Reported measurements

Ag2S (α, monoclinic) was studied experimentally, and its temperature slope of the gap equals -1.2 meV/K.

PbTe (from shift of photoconductivity edge, photoconductivity edge) was studied experimentally, and its temperature slope of the gap equals 0.4 meV/K.

GaN (film, excitonic gap from edge peak, linear fit, layer on 6H-SiC, photoluminescence, 77 to 900 K) was studied experimentally, and its temperature slope of the gap equals -0.56 meV/K.

Ga0.6In0.4As (polycrystal, direct gap, n-type, optical absorption) was studied experimentally, and its temperature slope of the gap equals -0.57 meV/K.

As measured, CdTe (optical absorption, 800 K) is found to have a temperature slope of the gap of -0.54 meV/K.